Values from experiment

Researchers measured KCl (high-pressure phase, to low-pressure phase, on decompression) and found that its transition pressure is 1.69 GPa.
Researchers measured TiO2 (P42/mnm, rutile, shock-induced, to dense high-pressure phase (fluorite-like suggested), along [001]) and found that its transition pressure is 33.8 GPa.
Researchers measured Bi (mC4, to tI, incommensurate, 298 K) and found that its transition pressure is 2.7 GPa.
Researchers measured MgSiO3 (perovskite, to post-perovskite, above 2500 K, Pt and Ar pressure standards) and found that its transition pressure is 144 GPa.
Researchers measured RbBr (fcc, to sc structure, onset of transformation (ends at 5050 bar)) and found that its transition pressure is 0.445 GPa.
Researchers measured KHSO4 (between modifications II and IV, 393 K) and found that its transition pressure is 0.2819 GPa.
When CuGeO3 (monoclinic distorted, to tetragonal garnet-like phase, methanol:ethanol medium) is measured, the transition pressure is 32 GPa.
When Si3N4 (ceramic, onset on shock Hugoniot, to higher-density solid phase, approximate) is measured, the transition pressure is 36 GPa.
Researchers measured Si (Si-VI, to hcp Si-VII) and found that its transition pressure is 41.8 GPa.
Researchers measured O2 (ε, to metallic ζ phase, isostructural) and found that its transition pressure is 96 GPa.
When FeO (powder, cubic, to rhombohedral, nonstoichiometric wüstite) is measured, the transition pressure is 12 GPa.
Researchers measured TiO2 (P42/mnm, rutile, to high-pressure phase, under shock loading, single shot, along [110]) and found that its transition pressure is 18.7 GPa.
When NaAlSi3O8 (albite, decomposition to jadeite + quartz, 1400 K) is measured, the transition pressure is 2.8 GPa.
When Se (Se-III, to Se-IV, starting from trigonal Se) is measured, the transition pressure is 28 GPa.
When Sn (Fd-3m, α (cubic diamond), to β-Sn (Sn II, body-centred tetragonal), 78 K) is measured, the transition pressure is 0.9 GPa.
When BaS (Fm-3m, NaCl type, to CsCl type) is measured, the transition pressure is 6.5 GPa.